Measured properties

Q: What Debye temperature has been measured for Mo (bcc)?
A: 470 K.

Q: What Debye temperature has been measured for Cu (calorimetric)?
A: 315 K.

Q: What Debye temperature has been measured for AlSb (cubic, 300 K)?
A: 370 K.

Q: What Debye temperature has been measured for Ni (calorimetric)?
A: 473 K.

Task: give the experimental result for Si (from elastic constants, elastic).
Answer: Debye temperature 646 K

Q: What Debye temperature has been measured for Mg?
A: 330 K.

Q: What Debye temperature has been measured for LiF (effective value at T near half the Debye temperature, calorimetric)?
A: 680 K.

Task: give the experimental result for Cu2SnS3.
Answer: Debye temperature 218 K

Q: What Debye temperature has been measured for C (Fd-3m, diamond)?
A: 2065 K.

Task: give the experimental result for Si (cubic).
Answer: Debye temperature 653 K

Task: give the experimental result for Pt (from heat capacity at T near half the Debye temperature, calorimetric).
Answer: Debye temperature 225 K

Q: What Debye temperature has been measured for SiO2 (amorphous, from low-temperature elastic constants, elastic)?
A: 495 K.

Q: What Debye temperature has been measured for AgI (300 K)?
A: 135 K.

Task: give the experimental result for VO2 (from Cp at 50-100 K using Debye function tables, calorimetric, 50 to 100 K).
Answer: Debye temperature 700 K

Q: What Debye temperature has been measured for H2 (solid, ortho-hydrogen, low-temperature limit, calorimetric)?
A: 114 K.

Task: give the experimental result for Cu0.9922As0.0078 (resistivity).
Answer: Debye temperature 313 K